Measured properties

In the laboratory, Mn2SiO4 (olivine, 298 K) shows an elastic constant C55 of 55.6 GPa.
According to lab measurements, FeSO4(H2O)7 (monoclinic, unique axis along z) has an elastic constant C55 of 9.6 GPa.
In the laboratory, NiSO4(H2O)7 (orthorhombic, 298 K) shows an elastic constant C55 of 17.2 GPa.
According to lab measurements, Si (literature standard; sample axes, axes 1 and 2 not cube axes) has an elastic constant C55 of 79.6 GPa.
According to lab measurements, BaSO4 (baryte) has an elastic constant C55 of 28.1 GPa.
In the laboratory, CaSO4(H2O)2 (gypsum, 298 K) shows an elastic constant C55 of 26.4 GPa.
According to lab measurements, U (α, 293 K) has an elastic constant C55 of 73 GPa.
In the laboratory, KAlSi3O8 (microcline, 298 K) shows an elastic constant C55 of 24 GPa.
In the laboratory, CaCO3 (aragonite, 298 K) shows an elastic constant C55 of 26 GPa.